Laboratory data

SrTiO3 (Pm-3m, cubic perovskite) was studied experimentally, and its linear thermal expansion coefficient equals 11.4 10⁻⁶/K.
InSb was studied experimentally, and its linear thermal expansion coefficient equals 5.5 10⁻⁶/K.
SiO2 (amorphous, fused quartz, 303 to 373 K) was studied experimentally, and its linear thermal expansion coefficient equals 0.52 10⁻⁶/K.
Pt (mean coefficient, 273 to 373 K) was studied experimentally, and its linear thermal expansion coefficient equals 9 10⁻⁶/K.
SiC (β (cubic), 473 K) was studied experimentally, and its linear thermal expansion coefficient equals 3.8 10⁻⁶/K.
Hg (solid) was studied experimentally, and its linear thermal expansion coefficient equals 40 10⁻⁶/K.
As measured, Be (fiber, 127 um diameter) is found to have a linear thermal expansion coefficient of 11.5 10⁻⁶/K.
SmBaCo2O5 (layered double perovskite, single-phase) was studied experimentally, and its linear thermal expansion coefficient equals 20 10⁻⁶/K.